GaAs (low concentration limit, for Au) by measurement -> diffusion prefactor D0 0.001 cm²/s
Si (for O) by measurement -> diffusion prefactor D0 0.13 cm²/s
Ti (polycrystal, β, low-energy term of two-exponential fit, for Fe, 1193 to 1923 K) by measurement -> diffusion prefactor D0 0.008 cm²/s
Zr (polycrystal, β, for Ce, 1153 to 1873 K) by measurement -> diffusion prefactor D0 3.2 cm²/s
Al (Fm-3m, fcc, for Al) by measurement -> diffusion prefactor D0 0.14 cm²/s
Pb (for Cd, 423 to 593 K) by measurement -> diffusion prefactor D0 0.41 cm²/s
Cu (for Ag, 1053 to 1353 K) by measurement -> diffusion prefactor D0 0.63 cm²/s
Zr (Im-3m, polycrystal, β, for Be, 1188 to 1573 K) by measurement -> diffusion prefactor D0 0.083 cm²/s
Pd (α, for H, 533 to 913 K) by measurement -> diffusion prefactor D0 0.0029 cm²/s
V (true diffusion coefficient, free of surface effects, for H, 273 to 573 K) by measurement -> diffusion prefactor D0 0.00035 cm²/s
AlSb (for Sb) by measurement -> diffusion prefactor D0 0.29 cm²/s
Ta (for U, 1873 to 2423 K) by measurement -> diffusion prefactor D0 7.6e-05 cm²/s
Li (Im-3m, bcc, for Zn, 330 to 446 K) by measurement -> diffusion prefactor D0 0.57 cm²/s
CaTiSiO5 (titanite, for He) by measurement -> diffusion prefactor D0 59 cm²/s
Pr (P63/mmc, polycrystal, dhcp, for Cu, 926 to 1059 K) by measurement -> diffusion prefactor D0 0.084 cm²/s
MgO (for O) by measurement -> diffusion prefactor D0 0.11 cm²/s